Reported measurements

[experimental] U2Ru3Ga9 (Cmcm, Y2Co3Ga9 type): magnetic order = antiferromagnetic